Experimental results

When Ni (for C, 873 to 1673 K) is measured, the activation energy of diffusion is 1.4223 eV.